Measured properties

[lab-measured] Nb2Mn4O9 (corundum type): Néel temperature = 110 K
[lab-measured] GdAu2In (Fm-3m, L2_1 (Heusler)): Néel temperature = 11.5 K
[lab-measured] UPt3 (approximate; tiny ordered moment): Néel temperature = 5 K
[lab-measured] CuSO4 (Pnma): Néel temperature = 35 K
[lab-measured] BaNiF4 (BaMnF4 type): Néel temperature = 70 K
[lab-measured] BiFeO3: Néel temperature = 648 K
[lab-measured] La0.5Ca0.5MnO3 (approximate; CE-type order): Néel temperature = 160 K
[lab-measured] BiCoO3 (perovskite, approximate, C-type order): Néel temperature = 470 K
[lab-measured] FeO (wüstite): Néel temperature = 190 K
[lab-measured] BiFeO3 (R3c, R3c perovskite, approximate): Néel temperature = 640 K
[lab-measured] CoAl0.4Rh1.6O4 (spinel): Néel temperature = 24 K
[lab-measured] CuMnAs (Pnma, orthorhombic, TiNiSi type, approximate): Néel temperature = 312 K
[lab-measured] Cu0.5Al0.5Cr2S4: Néel temperature = 14 K
[lab-measured] ErFeO3 (ordering of Er sublattice, not Fe): Néel temperature = 4.05 K
[lab-measured] EuFe2As2 (spin density wave ordering): Néel temperature = 200 K
[lab-measured] TmFe6Ge6: Néel temperature = 465 K